Measured properties

As measured, ZnO (film, ZnO grown by plasma-enhanced MBE, with AlN) is found to have a size of the valence band offset of 0.4 eV. Si0.7Ge0.3 ((100) face, pseudomorphic, strained alloy on Si substrate, from quantum wells, with Si, Si0.7Ge0.3's edge is higher) was studied experimentally, and its size of the valence band offset equals 0.27 eV.